Reported measurements

Experiment gives BaCl2 (at 589 nm) a refractive index of 1.7.
Experiment gives LiNbO3 (optical range, approximate, in the basal plane) a refractive index of 2.2.
Experiments find that ZnS (film, evaporated optical coating) has a refractive index of 2.4.
Experiments find that InPO4 (orthorhombic, greatest principal value) has a refractive index of 1.6.
Experiments find that C (at 10000 nm, diamond, type IIa, 298 K) has a refractive index of 2.4.
Experiments find that CaFeSiO4 (Pnma, at 589 nm, kirschsteinite, middle principal value) has a refractive index of 1.7.
Experiment gives InAs (at 3000 nm) a refractive index of 3.5.
Experiments find that MgO (Fm-3m, at 589 nm, periclase) has a refractive index of 1.7.